Laboratory data

Sm3Fe5O12 (Ia-3d, garnet) by measurement -> saturation moment per atom 0.233 μB
Zn0.94Fe0.05Cu0.01O (printed per Fe, 298 K) by measurement -> saturation moment per atom 0.0187 μB
Rh2MnPb (Fm-3m, L2_1) by measurement -> saturation moment per atom 1.03 μB
Pr2Fe14B (4.2 K) by measurement -> saturation moment per atom 2.21 μB
Fe0.4Ni0.6 (extrapolated to 0 K) by measurement -> saturation moment per atom 1.45 μB
Co2MnGa (Fm-3m, cubic Heusler) by measurement -> saturation moment per atom 1 μB
Gd2Fe17 (R-3m, Th2Zn17 type, 4.2 K) by measurement -> saturation moment per atom 1.21 μB
CoMnSb (Fm-3m, Fm-3m superstructure of C1b, stoichiometric bulk sample) by measurement -> saturation moment per atom 1.27 μB
Ni (Fm-3m, fcc, from saturation magnetisation at 0 K) by measurement -> saturation moment per atom 0.6 μB
TbTiFe11 (4.2 K) by measurement -> saturation moment per atom 0.746 μB
Ti0.93Co0.07O2 (film, anatase, as-made MBE film) by measurement -> saturation moment per atom 0.00747 μB
Fe80B20 (amorphous, per Fe atom, extrapolated to 0 K from 77 and 293 K, 0 K) by measurement -> saturation moment per atom 1.59 μB
Fe2F5(H2O)2 (spontaneous moment, low temperature) by measurement -> saturation moment per atom 0.0923 μB
MgFe2O4 (spinel) by measurement -> saturation moment per atom 0.24 μB
FeV2O4 (spinel, 4.2 K) by measurement -> saturation moment per atom 0.279 μB
Lu2Co17 (P63/mmc, Th2Ni17 type) by measurement -> saturation moment per atom 1.44 μB